In the laboratory, CsCl (Fm-3m, NaCl structure, for Xe, 743 to 923 K) shows an activation energy of diffusion of 0.87 eV.